compound	formation enthalpy (experimental) [kJ/mol]
CuCl (298 K)	-138
SiS2 (298 K)	-250.6